Ho2O3 (Ia-3, Mn2O3 type, 298 K) | experimental | volume thermal expansion coefficient 21.6 10⁻⁶/K